Measured properties

When Al (polycrystal, 99.5% purity) is measured, the Young's modulus is 69.6 GPa.

Researchers measured Zn (298 K) and found that its Young's modulus is 101.01 GPa.

Researchers measured Al2O3 (ceramic, submicron-grained transparent ceramic) and found that its Young's modulus is 390 GPa.

Researchers measured Ni and found that its Young's modulus is 216 GPa.

When MoS2 (suspended nanosheets, 5 to 25 layers, in the basal plane) is measured, the Young's modulus is 330 GPa.

When KBr (Fm-3m) is measured, the Young's modulus is 18 GPa.

When InP (F-43m, (100) face, zincblende, approximate, 4.2 um radius spherical indenter, 298 K) is measured, the Young's modulus is 82 GPa.

Researchers measured Si (derived from measured elastic constants, along [110], 298 K) and found that its Young's modulus is 169 GPa.

When Fe (polycrystal, ingot iron, 99.9% plus) is measured, the Young's modulus is 208 GPa.

When Al0.1CoCrFeNi is measured, the Young's modulus is 203 GPa.

When B4C is measured, the Young's modulus is 440 GPa.

Researchers measured Al (polycrystal, melt-spun ribbon) and found that its Young's modulus is 69.3 GPa.

Researchers measured MgO (Fm-3m, rock salt, along [110]) and found that its Young's modulus is 308 GPa.

Researchers measured NaCl and found that its Young's modulus is 34.83 GPa.

When HfC0.97 (preferred value, hot-pressed) is measured, the Young's modulus is 462 GPa.

When Al2O3 (R-3c, polycrystal, alpha, 298 K) is measured, the Young's modulus is 408.9 GPa.

When CaCO3 (R-3c, calcite, in the basal plane) is measured, the Young's modulus is 88.03 GPa.

When Be (hexagonal) is measured, the Young's modulus is 292 GPa.

Researchers measured Cu (micron-sized cantilever cut inside a single grain, along [11 5 -1]) and found that its Young's modulus is 87 GPa.

Researchers measured Cr3C2 (orthorhombic) and found that its Young's modulus is 380 GPa.

When VB2 is measured, the Young's modulus is 577 GPa.

Researchers measured Cu (Fm-3m, fcc) and found that its Young's modulus is 117 GPa.

Researchers measured BN (ceramic, hexagonal, hot-pressed, 97% BN, parallel to molding pressure, 573 K) and found that its Young's modulus is 60.6 GPa.

When AlN (Y33 component, along c) is measured, the Young's modulus is 330 GPa.